Measured properties

As measured, GaN (recessed anode on AlGaN/GaN diode, metal contacts GaN channel sidewall, with W, 298 K) is found to have a Schottky barrier for electrons of 0.68 eV.
As measured, GaAs (n-type, HCl:H2O cleaned, contact annealed at 350 C, with Au) is found to have a Schottky barrier for electrons of 0.77 eV.
Si (n-type Si, with IrSi) was studied experimentally, and its Schottky barrier for electrons equals 0.93 eV.
As measured, GaP (n-type, highest reported value, with Mo, 300 K) is found to have a Schottky barrier for electrons of 1.13 eV.